[measured] Ca3Si(OH)6(CO3)(SO4)(H2O)12 (thaumasite, calculated from X-ray cell, 230 K): density = 1.885 g/cm³